Laboratory data

composition & method & Knoop hardness [GPa] \\
\hline
C (Fd-3m, (111) face, diamond, type II, 1 kg load, along [112], 298 K) & experiment & 108 \\
C (Fd-3m, (110) face, diamond, Australian diamond, along [001]) & experiment & 107.8 \\
SiC (ceramic, 500 g load, mixed 4H/6H, powder with 0.98 wt% O, 3.12 g/cm3) & experiment & 22.27 \\
Fe3O4 (magnetite) & experiment & 5.75 \\
SiC (ceramic, 6H, 15R and 3C mixture, commercial SiC-N, mixed polytypes, 40 N load) & experiment & 18.6 \\
SiC (ceramic, 1000 g load, mixed 4H/6H, powder with 1.69 wt% O) & experiment & 21.21 \\
MgO (Fm-3m, NaCl structure, maximum over indenter orientations and crystal faces) & experiment & 8 \\
SiC (ceramic, 500 g load, mixed 4H/6H, powder with 0.22 wt% O) & experiment & 22.41 \\
MgAl2O4 (polycrystal, minimum versus grain size, 5-14 um grains, 1 kg load, 298 K) & experiment & 9.6 \\
SiC (ceramic, hot pressed, typical value) & experiment & 24.5 \\
B4C & experiment & 29.4 \\
C (Fd-3m, diamond) & experiment & 78.45 \\
SiC (ceramic) & experiment & 27.5 \\
Si & experiment & 8.3 \\
C (Fd-3m, (110) face, diamond, Type I, along [1-10]) & experiment & 86.2 \\
C (Fd-3m, diamond, type Ia, dynamic loading, approximate, 1073 K) & experiment & 60 \\
SiC (ceramic, 1000 g load, mixed 4H/6H, powder with 0.98 wt% O, 3.12 g/cm3) & experiment & 21.11 \\
Al2O3 (ceramic, cutting-tool ceramic) & experiment & 16 \\
C (Fd-3m, (110) face, diamond, type II, 1 kg load, along [001], 298 K) & experiment & 113 \\
SiC (ceramic, 300 g load, mixed 4H/6H, powder with 0.22 wt% O) & experiment & 24.47 \\
Al2O3 (polycrystal, minimum versus grain size, 60-100 um grains, 0.5 kg load, 298 K) & experiment & 15.8 \\
CuAu (ordered) & experiment & 4.3 \\
WC (ceramic, 40 N load, hot-pressed, W2C second phase present) & experiment & 20 \\
VC0.84 (Fm-3m, NaCl structure, minimum over indenter orientations and crystal faces) & experiment & 20.7 \\
CaF2 (cubic, maximum over indenter orientations and crystal faces) & experiment & 1.78 \\